Reported measurements

(UO3)4(H2O)5 (at 589 nm, greatest principal value) by measurement -> refractive index 1.91
KNO3 (at 589 nm, niter, middle principal value) by measurement -> refractive index 1.5
AlO(OH) (at 589 nm, boehmite, middle principal value) by measurement -> refractive index 1.65
Na2Mg3Al2Si8O22(OH)2 (at 589 nm, glaucophane, greatest principal value) by measurement -> refractive index 1.648
(NH4)4CeF8 (at 589 nm, least principal value) by measurement -> refractive index 1.468
Cu3(MoO4)2(OH)2 (at 589 nm, greatest principal value) by measurement -> refractive index 2.02
NH4HF2 (at 589 nm, solid, anisotropic crystal, single value) by measurement -> refractive index 1.39
Cu2Pb5(SO4)3(CO3)(OH)6 (caledonite, red light, middle principal value) by measurement -> refractive index 1.846